By experiment, one obtains for Eu1.85Ce0.15CuO4 (T', approximate onset, optimally doped, slightly oxygen-deficient) a superconducting temperature of 13 K.
Measurements on (PbSe)1.14(NbSe2)3 (misfit layer, trilayer NbSe2) yield a superconducting temperature of 4.8 K.
Measurements on Nb0.99Ta0.01 yield a superconducting temperature of 8.8 K.
By experiment, one obtains for (Mo0.8Ru0.2)80P10B10 (amorphous, melt-quenched metallic glass) a superconducting temperature of 8.71 K.
Measurements on EuBa2Cu3O7.01 (orthorhombic 1-2-3, zero resistance) yield a superconducting temperature of 88 K.
Measurements on K0.79Fe1.85Se2 (offset, decanted crystal) yield a superconducting temperature of 29 K.
Measurements on Pb0.65Bi0.35 yield a superconducting temperature of 8.95 K.
By experiment, one obtains for YBa2Cu3O7 (Y123, approximate) a superconducting temperature of 92 K.
Measurements on ErMo6Se8 yield a superconducting temperature of 6 K.
By experiment, one obtains for UBe13 a superconducting temperature of 0.93 K.
Measurements on YbBa2Cu3O7 (nominal O7) yield a superconducting temperature of 85.6 K.
Measurements on Li2Pt3B (P4332) yield a superconducting temperature of 2.6 K.